{"formula": "VO1.30 (298 K)", "source": "experimental", "heat capacity [J/(mol K)]": 50}
{"formula": "Ni (typical value, moderate temperatures)", "source": "experimental", "heat capacity [J/(mol K)]": 27}
{"formula": "Au (298.15 K)", "source": "experimental", "heat capacity [J/(mol K)]": 25}
{"formula": "TaC (298.15 K)", "source": "experimental", "heat capacity [J/(mol K)]": 37}
{"formula": "Ni (mean over 0-100 C, 273 to 373 K)", "source": "experimental", "heat capacity [J/(mol K)]": 26}
{"formula": "CuFeS2 (I-42d, chalcopyrite, 298 K)", "source": "experimental", "heat capacity [J/(mol K)]": 96}
{"formula": "C (298 K)", "source": "experimental", "heat capacity [J/(mol K)]": 8.3}
{"formula": "K (273 K)", "source": "experimental", "heat capacity [J/(mol K)]": 28}
{"formula": "FeS2 (Pa-3, pyrite, 298 K)", "source": "experimental", "heat capacity [J/(mol K)]": 61}
{"formula": "Sn (I41/amd, β, 293 K)", "source": "experimental", "heat capacity [J/(mol K)]": 26}
{"formula": "CuCl (cubic)", "source": "experimental", "heat capacity [J/(mol K)]": 49}
{"formula": "BN (R3m, r-BN, 300 K)", "source": "experimental", "heat capacity [J/(mol K)]": 21}
{"formula": "Pt (298.15 K)", "source": "experimental", "heat capacity [J/(mol K)]": 26}
{"formula": "Pt0.826Rh0.174 (thermocouple alloy, 10 wt% Rh, 273 K)", "source": "experimental", "heat capacity [J/(mol K)]": 26}
{"formula": "Sc (P63/mmc, hcp)", "source": "experimental", "heat capacity [J/(mol K)]": 26}
{"formula": "ZrO2 (298 K)", "source": "experimental", "heat capacity [J/(mol K)]": 56}